- In2O3 (Ia-3, at 500 nm, cubic bixbyite): refractive index (measured) 2.122
- SiO2 (amorphous, at 398.8 nm, vitreous): refractive index (measured) 1.4703
- CaWO4 (at 589 nm, scheelite, in the basal plane): refractive index (measured) 1.9208
- Al2.4Si0.6O4.8 (at 589 nm, mullite (2:1), least principal value): refractive index (measured) 1.65
- BaS (extrapolated to infinite wavelength): refractive index (measured) 2.075
- KCl (at 2000 nm): refractive index (measured) 1.475
- KNbO3 (at 633 nm, orthorhombic, greatest principal value, 295 K): refractive index (measured) 2.3296
- NiSeO4(H2O)6 (at 589 nm, least principal value): refractive index (measured) 1.5125